| formula | bond length [Å], lab-measured |
|---|---|
| Eu2Si2O7 (RE Di E, mean over SiO4 tetrahedron, second Si site, for Si-O) | 1.63 |
| LaCo2B2 (I4/mmm, for Co-B) | 2 |
| Cr (amorphous, film, for Cr-Cr) | 2.55 |
| NH4H2PO4 (average P-O bond length, for P-O) | 1.537 |
| CoSb3 (Im-3, skutterudite, for Co-Sb, 298 K) | 2.52 |
| YBa2Cu4O8 (124, Cu1-O1 bond in double chains, for Cu-O) | 1.841 |
| MnO2 (P42/mnm, pyrolusite, mean over the six bonds of the octahedral site, for Mn-O) | 1.887 |
| Na (P63/mmc, α, hcp (A3), for Na-Na, 5 K) | 3.7675 |
| ScB2C2 (oP20, for B-B) | 1.589 |
| VO (cubic, for V-O) | 2.05 |
| Fe2TiO5 (Cmcm, pseudobrookite, for Ti-O) | 1.93 |
| N2H6SO4 (P212121, for N-N) | 1.4 |
| HgS (cinnabar, for Hg-S) | 2.36 |
| InSe (R3m, rhombohedral, for In-Se) | 2.63 |
| Zr(SO4)2(H2O) (P-1, γ, S(1)-O(9), for S-O) | 1.39 |
| La (α, hcp, for La-La) | 3.739 |
| Li4UO5 (I4/m, tetragonal, shorter bond (4x), for U-O) | 2 |
| NiSbS (P213, ullmannite, cobaltite type, for S-Sb) | 2.4 |
| Ba2FeMoO6 (I4/mmm, tetragonal double perovskite, equatorial O2, x4, for Fe-O, 290 K) | 2.073 |
| CaBe0.75Ge1.25 (P6/mmm, AlB2 type, mixed Be/X site, for Be-Ge) | 2.3 |
| Na2Ca2(CO3)3 (Amm2, for Na-O) | 2.34 |
| GaAs (F-43m, zincblende, for Ga-As, 298 K) | 2.44 |
| K8Nb7P7O39 (P-1, shortest at P7 site, average structure of modulated phase, for P-O, 293 K) | 1.519 |
| Fe3Al (Fm-3m, D0_3, for Fe-Al) | 2.508 |